According to lab measurements, Cd0.3Hg0.7Te (2e+14 carriers per cm³, n-type, undoped, THM-grown, 77 K) has an electron mobility of 60000 cm²/(V s).
In the laboratory, TiO2 (298 K) shows an electron mobility of 0.2 cm²/(V s).
According to lab measurements, CdTe (near-intrinsic impurity level, 500 K) has an electron mobility of 650 cm²/(V s).
In the laboratory, ZnO (film, heavily Ga,In-codoped (3 wt% Ga2O3, 0.25 wt% In2O3 source), 491.2 nm thick, on glass, Hall, 298 K) shows an electron mobility of 31.3 cm²/(V s).
In the laboratory, Cd2SnO4 (amorphous, film, 2.9e+20 carriers per cm³, pulsed laser deposited at 500 C in N2, Hall, 298 K) shows an electron mobility of 44.7 cm²/(V s).
In the laboratory, GaN (P63mc, film, 2.3e+17 carriers per cm³, wurtzite, n-type, 3 um epilayer on c-axis sapphire, AlN buffer, Hall, 300 K) shows an electron mobility of 293 cm²/(V s).
According to lab measurements, BaTiO3 (from fit to measured Hall data, Hall, 873 K) has an electron mobility of 0.24 cm²/(V s).
According to lab measurements, In0.52Al0.48As (doped n-type, majority carriers, 298 K) has an electron mobility of 900 cm²/(V s).
According to lab measurements, GaN (Hall, 300 K) has an electron mobility of 1245 cm²/(V s).
In the laboratory, GaAs (semi-insulating, undoped, LEC-grown, 2.6e7 ohm cm, Hall, 300 K) shows an electron mobility of 6915 cm²/(V s).
In the laboratory, SnSe2 (P-3m1, trigonal) shows an electron mobility of 27 cm²/(V s).
In the laboratory, Si (amorphous, film, donor hopping, glow-discharge film, P-doped and B-compensated, donors 4.7e17 cm-3, drift, 298 K) shows an electron mobility of 3e-05 cm²/(V s).
In the laboratory, SiC (intrinsic, 300 K) shows an electron mobility of 300 cm²/(V s).
In the laboratory, GaAs (film, 2.2e+15 carriers per cm³, n-type, Ge-doped epitaxial layer, 300 K) shows an electron mobility of 7100 cm²/(V s).
In the laboratory, Ge (highest-quality undoped, 300 K) shows an electron mobility of 3900 cm²/(V s).
In the laboratory, GaAs (5e+14 carriers per cm³, n-type, Bridgman-grown, approximate, 298 K) shows an electron mobility of 8000 cm²/(V s).
In the laboratory, GaAs (dopant concentration 1e17 cm-3, drift, 300 K) shows an electron mobility of 4000 cm²/(V s).
In the laboratory, AlSb (relatively pure samples, Hall, 300 K) shows an electron mobility of 200 cm²/(V s).
In the laboratory, Si (intrinsic, nominal value, 298 K) shows an electron mobility of 1350 cm²/(V s).
According to lab measurements, Al0.12Ga0.88N (film, 1.6e+11 carriers per cm³, undoped, n-type, before hydrogen plasma treatment) has an electron mobility of 110.8 cm²/(V s).
According to lab measurements, Ga2O3 (amorphous, film, 1e+14 carriers per cm³, semiconducting off-stoichiometric Ga2Ox, tuned oxygen pressure, Hall) has an electron mobility of 8 cm²/(V s).
According to lab measurements, SiC (β, lightly doped, 300 K) has an electron mobility of 900 cm²/(V s).
According to lab measurements, Al0.13Ga0.87As (film, 3e+15 carriers per cm³, approximate, maximum against temperature, 150 K) has an electron mobility of 3000 cm²/(V s).
According to lab measurements, SiC (P63mc, 4.2e+16 carriers per cm³, 6H, n-type, sublimation-grown bulk) has an electron mobility of 255 cm²/(V s).